{"formula": "Mg (in the basal plane, 500 K)", "source": "experimental", "resistivity [μΩ cm]": 8.09}
{"formula": "Mo (2273 K)", "source": "experimental", "resistivity [μΩ cm]": 60}
{"formula": "Ag0.855Cd0.145", "source": "experimental", "resistivity [μΩ cm]": 5.9}
{"formula": "Au0.9112Pd0.0888 (273 K)", "source": "experimental", "resistivity [μΩ cm]": 5.21}
{"formula": "Cu (bulk value)", "source": "experimental", "resistivity [μΩ cm]": 1.7241}
{"formula": "ZrH1.66 (face-centred cubic, 293 K)", "source": "experimental", "resistivity [μΩ cm]": 68}
{"formula": "Ce (Fm-3m, fcc, 298 K)", "source": "experimental", "resistivity [μΩ cm]": 75}
{"formula": "Np (polycrystal, residual resistivity subtracted, 150 K)", "source": "experimental", "resistivity [μΩ cm]": 87.3}